Laboratory data

| formula | bond length [Å], lab-measured |
|---|---|
| Pu2O3 (four nearest of seven oxygen neighbours, for Pu-O) | 2.36 |
| BeLiP (P4/nmm, anti-PbFCl type, for Li-P) | 2.65 |
| HgPo (Fm-3m, NaCl type (B1), for Hg-Po) | 3.125 |
| Au (for Au-Au) | 2.87 |